Measured properties

composition, source, unit cell
CuDy3GeS7 (hexagonal), measured, c = 5.76 Å
Li0.5SnNbSe3 (lithium-intercalated layered compound), measured, c = 37.28 Å
"CsNb3O8 (R-3m, rhombohedral R-3m)", measured, a = 7.5 Å
"NiP2 (NiP2 type, monoclinic, in Ni-P-Sn sample annealed at 200 °C)", measured, "a = 6.37 Å, b = 5.62 Å, c = 6.07 Å"